Experimental results

## AlP (F-43m, zinc blende)
Lab-measured results
linear thermal expansion coefficient: 4.5 10⁻⁶/K